Reported measurements

In the laboratory, EuErCuS3 (Pnma, Eu2CuS3 type, average over coordination polyhedron, for Eu-S) shows a bond length of 3.06 Å.

In the laboratory, Zr3S4 (Fd-3m, NaCl-type superstructure, Zr(2) site, partly occupied, for Zr-S) shows a bond length of 2.549 Å.

According to lab measurements, Pr (Im-3m, β, bcc, high-temperature phase, above 798 C, for Pr-Pr) has a bond length of 3.58 Å.

According to lab measurements, FeP2 (Pnnm, marcasite/loellingite type, four of the six cation-anion bonds, for Fe-P, 298 K) has a bond length of 2.264 Å.